Q: What density has been measured for Be3Al2Si6O18 (beryl, emerald, natural gemstone)?
A: 2.67 g/cm³.

Task: give the experimental result for LuAlO3 (Ce-doped scintillator).
Answer: density 8.3 g/cm³

Q: What density has been measured for MgO (powder, pore-free density)?
A: 3.59 g/cm³.

Task: give the experimental result for Se (trigonal, 290 K).
Answer: density 4.81 g/cm³

Q: What density has been measured for ZnAl2S4 (P63mc, wurtzite, prepared at 1100 C)?
A: 2.727 g/cm³.

Task: give the experimental result for Ir (native iridium).
Answer: density 22.65 g/cm³

Q: What density has been measured for Sn?
A: 7.1 g/cm³.

Q: What density has been measured for Zr (P63/mmc, hcp, 293 K)?
A: 6.489 g/cm³.

Task: give the experimental result for Mg2(UO2)(CO3)3(H2O)18 (bayleyite).
Answer: density 2.06 g/cm³

Task: give the experimental result for Ni0.95Co0.05.
Answer: density 8.8 g/cm³

Task: give the experimental result for Pb4Sb6S13 (P-1, robinsonite, calculated from X-ray cell).
Answer: density 5.74 g/cm³

Task: give the experimental result for Mn25.2Pd58.8P16 (amorphous).
Answer: density 9.11 g/cm³

Task: give the experimental result for AlO(OH) (boehmite).
Answer: density 3.07 g/cm³

Q: What density has been measured for FeIn2S4 (Fd-3m, indite, spinel)?
A: 4.59 g/cm³.

Q: What density has been measured for GeNi2Zn3 (Fd-3m, Ni2SiZn3 type, X-ray density)?
A: 7.96 g/cm³.

Q: What density has been measured for Mn0.54Ti0.41O (Fm-3m, NaCl type, X-ray, vacancies not counted)?
A: 4.96 g/cm³.

Q: What density has been measured for AlO(OH) (Pnma, diaspore)?
A: 3.377 g/cm³.

Q: What density has been measured for TlSmTe2 (R-3m, α-NaFeO2 type)?
A: 7.08 g/cm³.

Task: give the experimental result for KCuO (KAgO type, directly measured density).
Answer: density 3.27 g/cm³

Task: give the experimental result for U (Im-3m, γ, bcc, 1223 K).
Answer: density 17.734 g/cm³

Q: What density has been measured for RbMnCl3(H2O)2 (Pcca, α, 293 K)?
A: 2.6 g/cm³.

Task: give the experimental result for NbGe2 (P6222, CrSi2 type).
Answer: density 8.295 g/cm³

Q: What density has been measured for WC (hexagonal)?
A: 15.6 g/cm³.

Q: What density has been measured for CaSO4 (anhydrite, given as specific gravity)?
A: 2.93 g/cm³.

Task: give the experimental result for Si (approximate).
Answer: density 2.33 g/cm³

Q: What density has been measured for (ZrO2)0.8714(Yb2O3)0.1286?
A: 6.8669 g/cm³.

Task: give the experimental result for Au (native gold, rounded specific gravity).
Answer: density 19 g/cm³

Task: give the experimental result for InSb (565 K).
Answer: density 5.784 g/cm³

Task: give the experimental result for CaSO4(H2O)2 (gypsum).
Answer: density 2.2 g/cm³

Q: What density has been measured for Nb5Si3 (D8l)?
A: 7.16 g/cm³.

Q: What density has been measured for Cu2S (chalcocite, orthorhombic, specific gravity of mineral)?
A: 5.7 g/cm³.

Task: give the experimental result for La (P63/mmc, hexagonal close-packed, 293 K).
Answer: density 6.17 g/cm³